{"formula": "FeO(OH) (Pnma, at 600 nm, goethite, minimum)", "source": "lab-measured", "reflectance [%]": 12}
{"formula": "MnS (at 470 nm, alabandite)", "source": "lab-measured", "reflectance [%]": 24.4}
{"formula": "Au ((110) face, at 124 nm, electropolished)", "source": "lab-measured", "reflectance [%]": 12.6}
{"formula": "Ag3SbS3 (at 600 nm, pyrargyrite, minimum)", "source": "lab-measured", "reflectance [%]": 26}
{"formula": "Bi4TeS2 (R-3m, at 580 nm, joséite, R1, lower of two polarisations, natural mineral)", "source": "lab-measured", "reflectance [%]": 56.3}
{"formula": "MnS (Fm-3m, at 546 nm, alabandite)", "source": "lab-measured", "reflectance [%]": 22.8}
{"formula": "Cu3AsS4 (I-42m, at 625 nm, luzonite, mean over grains, unpolarised, natural mineral)", "source": "lab-measured", "reflectance [%]": 28.6}
{"formula": "MnS (at 546 nm, alabandite)", "source": "lab-measured", "reflectance [%]": 22.8}
{"formula": "Ni (film, at 650 nm, electrolytically deposited, normal incidence)", "source": "lab-measured", "reflectance [%]": 66.6}
{"formula": "Pb2Mn2Si2O9 (Pbcn, at 580 nm, kentrolite, R2, maximum reflectance direction)", "source": "lab-measured", "reflectance [%]": 15}
{"formula": "Be (film, at 546.1 nm, evaporated film, possibly containing oxide or nitride)", "source": "lab-measured", "reflectance [%]": 44}
{"formula": "MnWO4 (P2/c, at 470 nm, hübnerite, lower of two polarisations)", "source": "lab-measured", "reflectance [%]": 14.85}
{"formula": "Ni (at 300 nm)", "source": "lab-measured", "reflectance [%]": 41.3}
{"formula": "Ge (amorphous, at 1060 nm, typical value, 298 K)", "source": "lab-measured", "reflectance [%]": 42}
{"formula": "Ni (Fm-3m, at 300 nm, fcc)", "source": "lab-measured", "reflectance [%]": 41.3}
{"formula": "AuAgTe4 (at 586 nm, sylvanite, natural mineral, mean over grains and orientations)", "source": "lab-measured", "reflectance [%]": 54.9}
{"formula": "Si (at 260 nm)", "source": "lab-measured", "reflectance [%]": 71}
{"formula": "Cu5AgPbS4 (at 400 nm, furutobeite, R1 polarisation)", "source": "lab-measured", "reflectance [%]": 35.7}
{"formula": "HgS (at 546 nm, cinnabar, along c)", "source": "lab-measured", "reflectance [%]": 29.7}
{"formula": "PbTe3Cl2 (at 580 nm, radhakrishnaite, R2, higher of the two polarised values)", "source": "lab-measured", "reflectance [%]": 32.4}
{"formula": "Ir (at 582 nm, cubic, natural mineral grain)", "source": "lab-measured", "reflectance [%]": 80.8}
{"formula": "Al (film, at 600 nm, evaporated on polished stainless steel, hemispherical illumination, near-normal viewing, 298 K)", "source": "lab-measured", "reflectance [%]": 85.2}
{"formula": "Ag (at 600 nm, bulk sample, 298 K)", "source": "lab-measured", "reflectance [%]": 98.9}
{"formula": "S (red light)", "source": "lab-measured", "reflectance [%]": 10.6}
{"formula": "Pd (at 4000 nm, smooth surface, 1370 K)", "source": "lab-measured", "reflectance [%]": 82}
{"formula": "Sb (R-3m, at 400 nm, antimony, rhombohedral, R1, lower of two polarisations)", "source": "lab-measured", "reflectance [%]": 71.2}
{"formula": "AsSbS3 (P21/c, at 400 nm, getchellite, R2, higher of two polarisations)", "source": "lab-measured", "reflectance [%]": 37.9}
{"formula": "LiNbO3 (at 10600 nm, mainly polished surfaces, 298 K)", "source": "lab-measured", "reflectance [%]": 1}
{"formula": "Cr (at 9000 nm, polished, near-normal incidence)", "source": "lab-measured", "reflectance [%]": 92}
{"formula": "Ag (film, at 5000 nm, typical mirror coating on glass)", "source": "lab-measured", "reflectance [%]": 98.9}
{"formula": "Ir (at 546 nm, native iridium, cubic, natural mineral, in air)", "source": "lab-measured", "reflectance [%]": 71}
{"formula": "Pb2As2S5 (P21/m, at 580 nm, dufrenoysite, R1, lower of two polarisations)", "source": "lab-measured", "reflectance [%]": 35}